{"formula": "BiPd", "source": "measured", "superconducting temperature [K]": 3.8}
{"formula": "Nb3Ge (Pm-3n, A15, maximum observed)", "source": "measured", "superconducting temperature [K]": 23}
{"formula": "Hg (tetragonal)", "source": "measured", "superconducting temperature [K]": 4}
{"formula": "W2C (hexagonal)", "source": "measured", "superconducting temperature [K]": 2.7}
{"formula": "KFe2As2", "source": "measured", "superconducting temperature [K]": 4}
{"formula": "Cd", "source": "measured", "superconducting temperature [K]": 0.57}
{"formula": "Bi3Sr (Pm-3m, L1_2)", "source": "measured", "superconducting temperature [K]": 5.6}
{"formula": "CHf0.5Nb0.5 (Fm-3m, B1)", "source": "measured", "superconducting temperature [K]": 4.8}
{"formula": "Ca12Al14O32 (film, 1.6e+21 carriers per cm³, C12A7 electride, onset, epitaxial electride film)", "source": "measured", "superconducting temperature [K]": 0.16}
{"formula": "In (face-centred tetragonal)", "source": "measured", "superconducting temperature [K]": 3.4}
{"formula": "Tl0.5Pb0.5Sr2CuO5 (P4/mmm, highest Tc, O5+-delta)", "source": "measured", "superconducting temperature [K]": 60}
{"formula": "Nb (Im-3m, A2)", "source": "measured", "superconducting temperature [K]": 9.2}
{"formula": "Nb0.88V0.12 (Im-3m, A2)", "source": "measured", "superconducting temperature [K]": 5.7}
{"formula": "Ni0.05Pd0.95Te2 (P-3m1, C6)", "source": "measured", "superconducting temperature [K]": 1.4}
{"formula": "HgBa2Ca2Cu3O8 (tetragonal, 1223)", "source": "measured", "superconducting temperature [K]": 133}
{"formula": "SrTiO3 (reduced, n-type, oxygen-deficient)", "source": "measured", "superconducting temperature [K]": 0.28}
{"formula": "Tl2Ba2Ca2Cu3O10 (tetragonal, 2223)", "source": "measured", "superconducting temperature [K]": 125}
{"formula": "Bi2Sr2Ca2Cu3O10 (2223)", "source": "measured", "superconducting temperature [K]": 107}
{"formula": "Nb3Ge (Pm-3n, A15, prepared by chemical vapor deposition)", "source": "measured", "superconducting temperature [K]": 24}
{"formula": "Ga (orthorhombic, zero magnetic field)", "source": "measured", "superconducting temperature [K]": 1.1}
{"formula": "Bi2Sr2CaCu2O8 (2212, zero resistance, as-grown textured fibre, Pb-doped, nominal Bi(Pb)-Sr-Ca-Cu 2(0.4)-2-2.8-7.5)", "source": "measured", "superconducting temperature [K]": 76}
{"formula": "Tl2Ba2Ca2Cu3O10 (Tl-2223)", "source": "measured", "superconducting temperature [K]": 112}
{"formula": "Mo2N (cubic, fcc)", "source": "measured", "superconducting temperature [K]": 5}
{"formula": "Ba2CaCu2O6 (0212, highest reported, ideal formula)", "source": "measured", "superconducting temperature [K]": 90}
{"formula": "HgBa2Ca2Cu3O8 (optimal Tc, nominal oxygen content)", "source": "measured", "superconducting temperature [K]": 133}
{"formula": "Bi1.6Pb0.4Sr1.8Ba0.2Ca2Cu2.2Ni0.8O10.368 (ceramic, pellet pressed at 0.7 GPa before sintering, measured at ambient pressure)", "source": "measured", "superconducting temperature [K]": 117}
{"formula": "V3In (Pm-3n, A15)", "source": "measured", "superconducting temperature [K]": 14}
{"formula": "ThIr2 (Laves)", "source": "measured", "superconducting temperature [K]": 6.5}
{"formula": "Tl2Ba2Ca0.75Y0.25Cu2O8 (ceramic, Tl-2212, nominal cations)", "source": "measured", "superconducting temperature [K]": 55}
{"formula": "Be (crystalline state)", "source": "measured", "superconducting temperature [K]": 0.026}
{"formula": "BaPt3AuGe12 (filled skutterudite, in 2 mT field)", "source": "measured", "superconducting temperature [K]": 7}
{"formula": "LaO0.95F0.05FeAs (approximate, in 7.05 T field parallel to ab)", "source": "measured", "superconducting temperature [K]": 16}